Measured properties

B4C (ceramic, hot-pressed, density 2.5 g/cm3, 1035.94 K) by measurement -> thermal conductivity 0.156 W/(cm K)
Al2O3 (ceramic, 99.5% purity, 298 K) by measurement -> thermal conductivity 0.37 W/(cm K)
I (polycrystal, disk of density 4.7 g/cm3, 316.1 K) by measurement -> thermal conductivity 0.00434 W/(cm K)
Zn (purity at least 99.9%, 80 K) by measurement -> thermal conductivity 1.38 W/(cm K)
Pb (commercial purity, chemical lead, 298 K) by measurement -> thermal conductivity 0.35 W/(cm K)
Fe (Im-3m, bcc, 303 K) by measurement -> thermal conductivity 0.724 W/(cm K)
Bi2Se3 (lattice part, 298 K) by measurement -> thermal conductivity 0.024 W/(cm K)
TiC (sample density 4.77 g/cm3, 709.2 K) by measurement -> thermal conductivity 0.331 W/(cm K)
Al (99.996+% pure, recommended value, 80 K) by measurement -> thermal conductivity 4 W/(cm K)
AlSb (F-43m, polycrystal, zincblende, 950 K) by measurement -> thermal conductivity 0.13 W/(cm K)
InAs (doped, electrical conductivity 3000 S/cm, 298 K) by measurement -> thermal conductivity 0.315 W/(cm K)
Fe (70 K) by measurement -> thermal conductivity 2.04 W/(cm K)